La2PbSe4
Bandgap: 1.26 eV

La2Rh3Si5
Bandgap: 0 eV